Laboratory data

composition	pressure derivative of the bulk modulus (experimental)
RbF (Fm-3m, NaCl structure, isothermal, dB_T/dP, 298 K)	5.7
AlAs (P63/mmc, NiAs type, high-pressure phase, extrapolated to zero pressure)	4.6
Mg2SiO4 (powder, forsterite)	4
Mg3Al2Si3O12 (pyrope)	4.5
Al2O3 (adiabatic, Birch-Murnaghan fit)	3.2
Ba8Ge43 (clathrate)	3.4
Mn3Al2Si3O12 (powder, spessartine, isothermal)	7.4
Am (P63/mmc, dhcp)	5.6